Values from experiment

[experimental] Ca2FeOsO6 (double perovskite): magnetic order = ferrimagnetic
[experimental] Ba2Ni7F18 (P1): magnetic order = ferrimagnetic
[experimental] Na2NiCoF7 (weberite): magnetic order = ferrimagnetic
[experimental] CoF2 (P42/mnm, rutile, spins along c): magnetic order = antiferromagnetic
[experimental] MnBi4Te7: magnetic order = antiferromagnetic
[experimental] SrFeO3 (cubic perovskite, helical spin structure): magnetic order = antiferromagnetic
[experimental] Fe1.44Cr1.12Ti0.44O4 (Fd-3m, spinel): magnetic order = ferrimagnetic
[experimental] Ce3Pd20Si6 (Fm-3m, coexists with quadrupolar order): magnetic order = antiferromagnetic